Experimental results

formula & method & bond length [Å] \\
\hline
LiHSeO4 (Se-OH, O is H donor and metal-coordinated, for Se-O) & experiment & 1.71 \\
Gd2SiO5 (P21/c, RE Oxy A type, monoclinic, short bonds to non-silicon-bonded O(5), for Gd-O) & experiment & 2.31 \\
HgI2 (P42/nmc, red, HgI2 type (C13), for Hg-I) & experiment & 2.78 \\
BNS2Cl6 (P21/c, third of four in BCl4 anion, for B-Cl) & experiment & 1.845 \\